Experimental results

CrCl3 (D0_4, 298 K) | measured | formation enthalpy -554.8 kJ/mol
Al2SiO5 (sillimanite, 298 K) | measured | formation enthalpy -2587.8 kJ/mol
Na2SiO3 (298 K) | measured | formation enthalpy -1520 kJ/mol
UOF2(H2O) (298.15 K) | measured | formation enthalpy -1802 kJ/mol
BaCl2 (298.15 K) | measured | formation enthalpy -855.2 kJ/mol
FeAl2 (298 K) | measured | formation enthalpy -81.46 kJ/mol
CaF2 (fluorite, 298.15 K) | measured | formation enthalpy -1228 kJ/mol
Mg2Sn (derived from thermodynamic data, 298 K) | measured | formation enthalpy -80.4 kJ/mol
As2O3 (monoclinic, 298 K) | measured | formation enthalpy -640.2 kJ/mol
CeB6 (298 K) | measured | formation enthalpy -351.6 kJ/mol
Hg2I2 (tetragonal) | measured | formation enthalpy -121 kJ/mol
Ba1.065UO3.172 (298.15 K) | measured | formation enthalpy -1733.4 kJ/mol
NH4H2AsO4 (298.15 K) | measured | formation enthalpy -1064.1 kJ/mol
Na2Mg3Al2Si8O22(OH)2 (glaucophane, 298 K) | measured | formation enthalpy -11954 kJ/mol
NiSO4 (orthorhombic, 298 K) | measured | formation enthalpy -873.2 kJ/mol
CoSi (298 K) | measured | formation enthalpy -95 kJ/mol